Values from experiment

Q: What unit cell has been measured for KClO3 (orthorhombic, high-temperature, 553 K)?
A: a = 13.8 Å, b = 5.64 Å, c = 4.74 Å.

Q: What unit cell has been measured for KCrF3 (tetragonal perovskite)?
A: a = 4.274 Å, c = 4.019 Å.